Reported measurements

composition	bond length (measured) [Å]
Rb5Zr4F21 (average, ZrF6 octahedra site, for Zr-F)	1.98